Experimental results

Measurements on Si3N4 (amorphous, film, Si 2p, nitrogen-implanted Si after anneal, N/Si about 1.26, for Si) yield a core-level binding energy of 101.7 eV. By experiment, one obtains for TiO2 (P42/mnm, rutile, 2p1/2, natural V-bearing rutile, untreated, for Ti) a core-level binding energy of 464.3 eV. Measurements on Si (2p, C 1s at 285.0 eV, wafer under adsorbed urease layer, for Si) yield a core-level binding energy of 99 eV. Measurements on Eu2O3 (4p1/2, for Eu) yield a core-level binding energy of 284 eV. By experiment, one obtains for AlN (film, 1s, N-implanted Al, 5x10^17 ions/cm2, at projected range depth, for N) a core-level binding energy of 396.5 eV. By experiment, one obtains for GeSe2 (3d, for Ge) a core-level binding energy of 30.9 eV. Measurements on K (2p3/2, for K) yield a core-level binding energy of 294.7 eV. Measurements on Tl (4d5/2, for Tl) yield a core-level binding energy of 386 eV. By experiment, one obtains for CoAl2O4 (2p3/2, for Co) a core-level binding energy of 781.7 eV. By experiment, one obtains for Au (4f7/2, Mg K-alpha source, for Au) a core-level binding energy of 84 eV. Measurements on Pd0.246Ag0.754 (3p1/2, for Pd) yield a core-level binding energy of 560 eV. Measurements on CuF2 (2p3/2, for Cu, 300 K) yield a core-level binding energy of 936.8 eV. By experiment, one obtains for Pd (3s, for Pd) a core-level binding energy of 671.7 eV. By experiment, one obtains for FeO (3p, for Fe) a core-level binding energy of 54.9 eV. By experiment, one obtains for RbCl (3s1/2, for Rb) a core-level binding energy of 322.2 eV. Measurements on ZnO (P63mc, film, wurtzite, 2p1/2, zinc-deficient film, for Zn) yield a core-level binding energy of 1044.5 eV. By experiment, one obtains for Zr (4p3/2, for Zr) a core-level binding energy of 27.1 eV. Measurements on PdCl2 (3d5/2, for Pd) yield a core-level binding energy of 337.3 eV. By experiment, one obtains for GeS2 (3d, for Ge) a core-level binding energy of 30.5 eV. By experiment, one obtains for Lu (3d5/2, for Lu) a core-level binding energy of 1589.7 eV. By experiment, one obtains for NiO (1s, referenced to C 1s at 285.0 eV, for O) a core-level binding energy of 529.9 eV. Measurements on Cu2O (film, O 1s, approximate, thin surface oxide on Cu foil, for O) yield a core-level binding energy of 530 eV. Measurements on MnO2 (3s, low-energy multiplet component, for Mn) yield a core-level binding energy of 83.7 eV. Measurements on Zn0.97Mn0.03O (film, 2p1/2, nominal 3 at.% Mn, for Mn) yield a core-level binding energy of 652.3 eV.